Experimental results

Al (film, thin film after annealing at 350 C) | measured | resistivity 3 μΩ cm
Rh (fcc, about 99.9% purity, 100 K) | measured | resistivity 0.91 μΩ cm
Ru (273 K) | measured | resistivity 7.6 μΩ cm
Ta | measured | resistivity 15.4 μΩ cm